Measured properties

Zn(NH2)2 (powder, amorphous powder, 298 K) was studied experimentally, and its density equals 2.1 g/cm³.
As measured, Cs3Cu2Sr(CNS)7 (tetragonal) is found to have a density of 2.9 g/cm³.
As measured, SiO2 (α-quartz, cultured quartz, 298 K) is found to have a density of 2.6 g/cm³.
As measured, LaS2 is found to have a density of 4.9 g/cm³.
Sr0.48Ba0.52Nb2O6 was studied experimentally, and its density equals 5.2 g/cm³.
K2ZrSi3O9(H2O) (P21/c, kostylevite, measured directly, natural mineral) was studied experimentally, and its density equals 2.7 g/cm³.
As measured, Na3AlF6 (cryolite, given as relative density) is found to have a density of 3 g/cm³.
CuTbPbSe3 (orthorhombic, calculated from X-ray cell) was studied experimentally, and its density equals 7.7 g/cm³.
As measured, InP (theoretical density) is found to have a density of 4.8 g/cm³.
HBO2 (α, orthorhombic) was studied experimentally, and its density equals 1.8 g/cm³.
K2Th(MoO4)3 (C2/c, monoclinically distorted scheelite, from lattice constants) was studied experimentally, and its density equals 4.8 g/cm³.
As measured, Na2Mg(SO4)2(H2O)4 (P21/c, bloedite, calculated from lattice constants) is found to have a density of 2.3 g/cm³.